SnO2 is a wide-gap material with a bandgap of 3.6 eV.

For Sn4As3, the bandgap is zero.

The bandgap of Ca2SnO4 is 5.05 eV.

Another example is SnTe, with a bandgap of approximately 0.18 eV.